Laboratory data

composition	unit cell (lab-measured)
Bi1.6Cr0.8Nb1.6O7 (Fd-3m, pyrochlore, oxygen content 7-δ)	a = 10.451 Å
Li3InO3 (P-3c1)	a = 9.606 Å, c = 10.42 Å
GdNiIn (P-62m, Fe2P type)	a = 7.467 Å, c = 3.845 Å
Mn(OH)2 (P-3m1, CdI2 type)	a = 3.35 Å
LaInO3 (orthorhombic perovskite)	a = 5.723 Å, b = 8.207 Å, c = 5.914 Å
Ni75Al18Ti7 (Pm-3m, L1_2, homogenized and aged, 293 K)	a = 3.591 Å
FeSb (NiAs type)	a = 4.072 Å, c = 5.14 Å
Rh7B3 (P63mc, Th7Fe3 type)	a = 7.471 Å, c = 4.777 Å